Measured properties

[measured] Cu1.77S (digenite (cubic, deformed fluorite), S-rich side, 298 K): density = 5.602 g/cm³
[measured] Sc (hcp, 293 K): density = 3 g/cm³
[measured] (NH4)2V6MoO19(H2O)12 (Pnnn): density = 3.24 g/cm³
[measured] Si3N4 (ceramic, sintered): density = 3.21 g/cm³
[measured] TiO2 (P42/mnm, rutile, given as specific gravity): density = 4.26 g/cm³
[measured] Fe80P16C3B1 (amorphous): density = 7.3 g/cm³
[measured] K2Mg(MoO4)2(H2O)2 (powder, triclinic, X-ray density): density = 3.037 g/cm³
[measured] Ca3Al2(SiO4)3 (Ia-3d, grossular, nearly pure natural transparent green gem crystals): density = 3.62 g/cm³
[measured] CsCdCl3 (P63/mmc): density = 3.96 g/cm³
[measured] NaFe(SO4)2(H2O)6 (amarillite): density = 2.19 g/cm³
[measured] Ta (body-centered cubic, 293 K): density = 16.6 g/cm³
[measured] NH4NO3 (orthorhombic): density = 1.73 g/cm³
[measured] H2O (ice III, 110 K): density = 1.15 g/cm³
[measured] AgCl: density = 5.53 g/cm³
[measured] SiC (ceramic, sintered, 1273 K): density = 3.11 g/cm³
[measured] Pb31Cu24Cl62(OH)48 (I4/mmm, pseudoboleite, specific gravity): density = 4.85 g/cm³
[measured] Bi2Se3 (793 K): density = 7.336 g/cm³
[measured] FePO4(H2O)2 (strengite): density = 2.84 g/cm³
[measured] TaN: density = 14.1 g/cm³
[measured] Fe0.93Al0.07 (3.5 wt% Al): density = 7.5 g/cm³
[measured] K2Pb(SO4)2 (powder, trigonal, calculated from lattice parameters): density = 4.36 g/cm³
[measured] KF (given as specific gravity, 298 K): density = 2.48 g/cm³
[measured] PBr5 (90 K): density = 3.707 g/cm³
[measured] Cu2GeS3 (tetragonal): density = 4.45 g/cm³